Measured properties

| composition | static permittivity, measured |
|---|---|
| Ba4.2Nd8.2BiTi18O54 (ceramic, at 3 GHz, randomly oriented grains) | 94 |
| LiCl (table mostly at 300 K) | 12 |